According to lab measurements, MgF2 (polycrystal, at 5000 nm, pressed) has a refractive index of 1.34.

According to lab measurements, AsS (at 589 nm, realgar, anisotropic crystal) has a refractive index of 2.68.

According to lab measurements, K3Li2Nb5O15 (at 625 nm, in the basal plane, 298 K) has a refractive index of 2.2799.

In the laboratory, SiO2 (at 589 nm, cristobalite, mean index) shows a refractive index of 1.49.

In the laboratory, S (at 527 nm, orthorhombic (rhombic), greatest principal value) shows a refractive index of 2.2588.

In the laboratory, Ni (film, at 550 nm, indicative, varies with preparation) shows a refractive index of 1.868.

In the laboratory, CuAl6(PO4)4(OH)8(H2O)4 (at 589 nm, turquoise, single value listed) shows a refractive index of 1.62.

According to lab measurements, Al (at 500 nm) has a refractive index of 0.669.

In the laboratory, Ca(OH)2 (at 589 nm, portlandite, along c) shows a refractive index of 1.547.

In the laboratory, GeO2 (P42/mnm, tetragonal, rutile) shows a refractive index of 2.05.

In the laboratory, Gd3Ga5O12 (at 589 nm, garnet) shows a refractive index of 1.97.

According to lab measurements, YPO4 (at 589 nm, xenotime, least principal value) has a refractive index of 1.721.

According to lab measurements, Ge (at 1240 nm) has a refractive index of 4.325.

In the laboratory, Cu(UO2)2(AsO4)2(H2O)8 (P42/n, at 589 nm, meta-zeunerite, natural crystal, varies with water content, along c) shows a refractive index of 1.623.

According to lab measurements, AgNO3 (at 589 nm, orthorhombic, greatest principal value) has a refractive index of 1.788.

According to lab measurements, Al0.4Ga0.6As (at 900 nm) has a refractive index of 3.34.